Measured properties

compound	piezoelectric coefficient d33 (experimental) [pC/N]
Na0.76K0.04Ba0.2Nb0.8Ti0.2O3 (ceramic)	34
K0.475Na0.475Ba0.05Nb0.95Ti0.05O3 (ceramic, liquid-phase sintered, highest value obtained)	225
PbZr0.52Ti0.48O3 (film, composition only near morphotropic boundary, solution deposited, 7.1 um thick, dc bias, film on substrate)	140